- As: unit cell (experimental) a = 3.768 Å, c = 10.574 Å
- Mg2Al2SiO5(OH)4 (P6, amesite): unit cell (experimental) a = 5.31 Å, c = 14.04 Å
- Al2(UO2)(PO4)2(OH)2(H2O)8 (furongite): unit cell (experimental) a = 17.87 Å, b = 14.18 Å, c = 12.18 Å
- Na4K2Ca2(Al6Si6O24)(SO4)Cl2 (microsommite): unit cell (experimental) a = 22.16 Å
- AgCrSnS4 (Fd-3m, spinel): unit cell (experimental) a = 10.44 Å
- CuFe4(SO4)6(OH)2(H2O)20 (cuprocopiapite): unit cell (experimental) a = 7.34 Å, b = 18.19 Å, c = 7.28 Å
- CuEr5Pb3S11 (orthorhombic): unit cell (experimental) a = 3.933 Å, b = 13.004 Å
- Ho2O2SO4 (powder, orthorhombic): unit cell (experimental) b = 4.012 Å
- CdSe0.65Te0.35 (P63mc, powder, wurtzite): unit cell (experimental) a = 4.4 Å, c = 7.18 Å
- La0.5Ca0.5Mn0.95Cu0.05O3 (powder, orthorhombic perovskite, nominal composition, 298 K): unit cell (experimental) a = 5.424 Å, b = 7.688 Å, c = 5.411 Å
- CsVBr3 (P63/mmc, CsNiCl3 type): unit cell (experimental) a = 7.56 Å, c = 6.32 Å
- MnCo (fcc, annealed): unit cell (experimental) a = 3.59 Å
- (NH4)0.5Fe2F6 (hexagonal tungsten bronze type): unit cell (experimental) a = 7.42 Å, c = 7.54 Å
- Cu3AsS4: unit cell (experimental) b = 7.43 Å
- BiI3 (R-3): unit cell (experimental) a = 7.52 Å, c = 20.7 Å
- HfCe2Se5 (orthorhombic): unit cell (experimental) a = 11.886 Å, b = 7.654 Å, c = 8.429 Å
- Ca3Co2O6 (R-3c, K4CdCl6 type): unit cell (experimental) a = 9.079 Å, c = 10.381 Å
- LaSb0.2Te1.8 (orthorhombic): unit cell (experimental) a = 4.503 Å, b = 4.451 Å, c = 9.168 Å
- Ni2GaAs (hexagonal): unit cell (experimental) c = 4.96 Å
- NiTe (P63/mmc, NiAs type): unit cell (experimental) a = 3.96 Å, c = 5.35 Å
- Ni5Zn21 (cubic): unit cell (experimental) a = 8.922 Å
- Na2AuGe: unit cell (experimental) a = 7.22 Å, b = 7.52 Å, c = 4.41 Å
- Be2W (P63/mmc, C14): unit cell (experimental) c = 7.24 Å
- ThCl4 (tetragonal): unit cell (experimental) a = 8.49 Å, c = 7.483 Å
- Tl2Ba2Ca2Cu3O10 (I4/mmm, 2223): unit cell (experimental) c = 35.6 Å
- SrGeO3 (triclinic): unit cell (experimental) a = 8.688 Å
- Th3CH4 (monoclinic): unit cell (experimental) a = 6.5 Å, b = 3.8 Å, c = 10.91 Å
- KPO3 (orthorhombic, high-temperature phase): unit cell (experimental) a = 12.94 Å, b = 4.53 Å, c = 5.93 Å
- Li2SiO3 (298 K): unit cell (experimental) a = 9.396 Å, b = 5.396 Å, c = 4.661 Å
- KErP4O12 (β): unit cell (experimental) a = 7.79 Å, b = 12.27 Å, c = 10.52 Å
- Cu0.5Fe1.1Rh1.4S4 (Fd-3m, spinel): unit cell (experimental) a = 9.81 Å
- Tb2Co7B3 (P6/mmm, 298 K): unit cell (experimental) c = 12.83 Å